Measured properties

Ga2O3 (β) by measurement -> monoclinic angle β 104 °
CaSnSiO5 (malayaite, natural) by measurement -> monoclinic angle β 113 °
Rb2Zn(H2O)6(SeO4)2 by measurement -> monoclinic angle β 105 °
NaCa2Fe5Si6Al2O22(OH)2 (hastingsite) by measurement -> monoclinic angle β 105 °